Reported measurements

composition	hardness (measured) [GPa]
C (amorphous, film, amorphous carbon (a-C), sputtered undoped a-C coating)	32.5
SiO2 (indentation)	11.4
TiB2 (ceramic, hot pressed, 98% dense, 573 K)	15.1
TiB2 (ceramic, hot hardness series, 473 K)	14.7
TiB2 (ceramic, hot pressed, 98% dense, 1173 K)	8.5
ZrB2 (ceramic, hot pressed, fully dense)	15
CrN (film, 298 K)	23.3
SiC (abrasive grain material)	29.42
TiB2 (ceramic, hot hardness series, 1173 K)	7
TiN (film, magnetron sputtered single layer)	15
V4C3 (face-centred cubic, 298 K)	27.4
AlCrTaTiZrN5 (film, nominal equimolar metals)	36